Values from experiment

ZnO (at 589 nm, single value) by measurement -> refractive index 1.99
SiO2 (at 532 nm, quartz) by measurement -> refractive index 1.55
Sb2S3 (stibnite, biaxial crystal) by measurement -> refractive index 4.046
ZnTe (F-43m, zincblende, 300 K) by measurement -> refractive index 2.7
SiO2 (at 546.1 nm, quartz, in the basal plane, 291 K) by measurement -> refractive index 1.5462
KAlSi2O6 (I41/a, at 589 nm, leucite, tetragonal, least principal value) by measurement -> refractive index 1.508
Na6(SO4)2ClF (at 589 nm, sulfohalite) by measurement -> refractive index 1.455
ZrSiO4 (at 589 nm, middle principal value) by measurement -> refractive index 1.926
ZnO (mean index) by measurement -> refractive index 2.03
Fe2(OH)2(SO4)2(H2O)7 (at 589 nm, hohmannite, triclinic) by measurement -> refractive index 1.643
MgZn2 (at 500 nm) by measurement -> refractive index 0.9
Rb2In(OH)5(H2O) (at 589 nm, least principal value) by measurement -> refractive index 1.546
NaAl8V10O38(H2O)30 (P2/m, at 589 nm, vanalite, greatest principal value) by measurement -> refractive index 1.735
Cu3(CO3)2(OH)2 (at 589 nm, azurite, single listed value) by measurement -> refractive index 1.76
HAl(UO2)4(PO4)4(H2O)16 (at 589 nm, sabugalite, greatest principal value) by measurement -> refractive index 1.582
AlOOH (at 589 nm, boehmite, average over directions) by measurement -> refractive index 1.66
Y2(SO4)3(H2O)8 (at 589 nm, middle principal value) by measurement -> refractive index 1.549
SiC (at 488 nm, in the basal plane) by measurement -> refractive index 2.6916
KAlSi3O8 (at 589 nm, sanidine, greatest principal value) by measurement -> refractive index 1.528
SiO2 (amorphous, film) by measurement -> refractive index 1.5
K (at 589 nm, bulk, measured behind glass) by measurement -> refractive index 0.068
LiYF4 (at 1053 nm, along c, 300 K) by measurement -> refractive index 1.4704
Ca3Al2O6(H2O)11 (at 589 nm, in the basal plane) by measurement -> refractive index 1.53
BaB2(SiO4)2 (at 589 nm, least principal value) by measurement -> refractive index 1.649